Reported measurements

| composition | static permittivity, measured |
|---|---|
| (Pb0.5Ca0.5)0.95Nd0.05(Fe0.5Nb0.5)O3 (ceramic, at microwave frequency) | 100 |